GeSbBiTe₄ has a 0.2 eV forbidden gap.

K₄GeSe₄'s forbidden gap is 2.46 eV.

$E_g$(Cu₂ZnGeS₄ (orthorhombic)) = 2.1 eV.

Consider Ag₂CdGeS₄, which has a forbidden gap of approximately 2.32 eV.